Laboratory data

| formula | bond length [Å], experimental |
|---|---|
| Ga2Se3 (sphalerite type, for Ga-Se) | 2.34 |
| KZnBr3(H2O)2 (P212121, β, shorter of two K-O distances, for K-O) | 2.78 |
| PdSe2 (PdS2 type, elongated pyrites variant, four nearest Se, coplanar, for Pd-Se) | 2.44 |
| Ca3Al2Si3O12 (Ia-3d, grossular, for Si-O) | 1.645 |
| La2O2S2 (Cmce, for S-S) | 2.103 |
| NH4SnF3 (mean over 3-coordinate Sn(II), for Sn-F) | 2.08 |
| Zn(NH3)4Mo(O2)4 (Mo to peroxo oxygen, for Mo-O) | 2 |
| CeB6 (for Ce-B, 230 K) | 3.0459 |
| Cs2I8 (longer bond in I3- unit, for I-I) | 3 |
| (H3O(H2O)3)2Tc6Br11 (P21/c, bridging Br, for Tc-Br) | 2.46 |
| C60 (Pa-3, powder, simple cubic, 6:6 bond shared by two hexagons, for C-C, 5 K) | 1.391 |
| KCrS2 (for K-S) | 3.08 |
| BaZrF6 (α, bridging F, shorter, for Zr-F) | 2.155 |
| KMnF3 (for Mn-F) | 2.093 |
| TaF5 (four shorter of six M-F distances in octahedron, for Ta-F) | 1.77 |
| BaFe12O19 (M-type hexaferrite, Fe 12k site to O1, for Fe-O) | 1.985 |